{"formula": "(UO2)3O2(OH)2 (uranyl bond at the [2+4] coordinated U site, for U-O)", "source": "experimental", "bond length [Å]": 1.83}
{"formula": "RbCaF3 (perovskite, for Ca-F)", "source": "experimental", "bond length [Å]": 2.23}
{"formula": "Co81P19 (amorphous, mean distance from partial pair distribution, for Co-Co)", "source": "experimental", "bond length [Å]": 2.54}
{"formula": "Pd84Si16 (amorphous, mean distance from partial pair distribution, for Pd-Pd)", "source": "experimental", "bond length [Å]": 2.76}